{"formula": "Nb2C", "source": "lab-measured", "microindentation hardness [kgf/mm²]": 2123}